formula, source, heat capacity [J/(mol K)]
MnWO4 (298 K), lab-measured, 124.3
"Zn (powder, relative to water = 1, a few degrees above 0 C)", lab-measured, 25.4
ZnCl2, lab-measured, 77.65
"CaAl2Si2O8 (anorthite, mean over range, 273 to 373 K)", lab-measured, 231
"B4C (ceramic, hot pressed, porosity <5%, 296 K)", lab-measured, 52.5
"HgO (red orthorhombic, 298 K)", lab-measured, 44.06
"U (α, 293 K)", lab-measured, 27.6
"Cu2S (chalcocite, 299 K)", lab-measured, 79.2
Zn (298 K), lab-measured, 25.6
"SiO (amorphous, film, 300 K)", lab-measured, 37.84
AlK(SO4)2 (298 K), lab-measured, 193
"Au (Fm-3m, fcc)", lab-measured, 26.06
"Tb (P63/mmc, hcp, 293 K)", lab-measured, 29.2
"Pb (on heating, 323 K)", lab-measured, 27
Cr (298 K), lab-measured, 23.44
"Ce (fcc, 298 K)", lab-measured, 28.7
Dy (298.15 K), lab-measured, 28.2
Os (300 K), lab-measured, 24.2
Sb4O6 (valentinite), lab-measured, 202.77
"Na2S2O3(H2O)5 (I, 298 K)", lab-measured, 361
"BeAl2O4 (olivine, 298 K)", lab-measured, 106
"S (rhombic, 298 K)", lab-measured, 22.59
CuFeS2 (chalcopyrite), lab-measured, 97.6
"Gd2(SO4)3(H2O)8 (monoclinic, 298 K)", lab-measured, 587.9